Researchers measured ErH3 (hexagonal, approximate) and found that its density is 7.6 g/cm³.